Experimental results

By experiment, one obtains for K2Be(SO4)2 (298 K) a formation enthalpy of -2672.3 kJ/mol.